Measured properties

Q: What cohesive energy has been measured for Nb (heat of sublimation at 25 C, 298 K)?
A: 175.6 kcal/mol.

Q: What cohesive energy has been measured for Ti (enthalpy of atomization at 298 K, 298 K)?
A: 112.3 kcal/mol.

Task: give the experimental result for Nb (Im-3m, bcc, enthalpy of atomization, 288 K).
Answer: cohesive energy 172.53 kcal/mol

Task: give the experimental result for Re (heat of atomization at 25 C, 298 K).
Answer: cohesive energy 185.65 kcal/mol

Task: give the experimental result for SrI2.
Answer: cohesive energy 224.2 kcal/mol

Q: What cohesive energy has been measured for Ag (heat of formation of gaseous atoms)?
A: 68 kcal/mol.

Task: give the experimental result for Fe (enthalpy of formation of the gaseous atom at 25 C, 298 K).
Answer: cohesive energy 99.5 kcal/mol

Task: give the experimental result for Au (heat of sublimation at 25 C, 298 K).
Answer: cohesive energy 90.5 kcal/mol

Task: give the experimental result for Rb.
Answer: cohesive energy 20 kcal/mol

Task: give the experimental result for Xe (solid).
Answer: cohesive energy 3.57 kcal/mol

Q: What cohesive energy has been measured for Mo?
A: 151 kcal/mol.

Task: give the experimental result for Er (P63/mmc, hexagonal close-packed, heat of sublimation).
Answer: cohesive energy 74.5 kcal/mol

Q: What cohesive energy has been measured for Os (enthalpy of atomization at 300 K, 300 K)?
A: 187 kcal/mol.

Task: give the experimental result for CeAs (six-coordinate structure).
Answer: cohesive energy 247 kcal/mol

Q: What cohesive energy has been measured for ZnS?
A: 145.8 kcal/mol.

Q: What cohesive energy has been measured for Ti?
A: 111.8 kcal/mol.

Task: give the experimental result for Y (P63/mmc, A3, heat of sublimation at 298 K, 298 K).
Answer: cohesive energy 101.5 kcal/mol

Q: What cohesive energy has been measured for PbBr2 (Pnma, PbCl2 type)?
A: 166.3 kcal/mol.

Q: What cohesive energy has been measured for Co (heat of formation of gaseous atoms)?
A: 101 kcal/mol.

Task: give the experimental result for BaS (Fm-3m, rock salt).
Answer: cohesive energy 214.6 kcal/mol

Q: What cohesive energy has been measured for Lu (enthalpy of atomization at 300 K, 300 K)?
A: 99 kcal/mol.

Task: give the experimental result for Be (298 K).
Answer: cohesive energy 75 kcal/mol

Q: What cohesive energy has been measured for Rb (heat of vaporization to atoms)?
A: 20.5 kcal/mol.

Q: What cohesive energy has been measured for CaCl2 (standard atomization enthalpy)?
A: 290.8 kcal/mol.

Task: give the experimental result for ZnBr2 (R-3m, CdCl2 type).
Answer: cohesive energy 162.6 kcal/mol

Task: give the experimental result for Fe (enthalpy of atomization at 298.15 K, 298 K).
Answer: cohesive energy 99.5 kcal/mol

Task: give the experimental result for Au (heat of vaporization at 298 K, 298 K).
Answer: cohesive energy 88 kcal/mol

Task: give the experimental result for Lu (hcp, heat of sublimation).
Answer: cohesive energy 95 kcal/mol

Task: give the experimental result for Sb (rhombohedral, heat of sublimation).
Answer: cohesive energy 62.6 kcal/mol

Task: give the experimental result for NaI (298 K).
Answer: cohesive energy 120.8 kcal/mol

Task: give the experimental result for Ge (sublimation enthalpy to gaseous atoms, 298 K).
Answer: cohesive energy 85.2 kcal/mol

Task: give the experimental result for MgO2 (atomization enthalpy at 298.15 K, 298.15 K).
Answer: cohesive energy 303.6 kcal/mol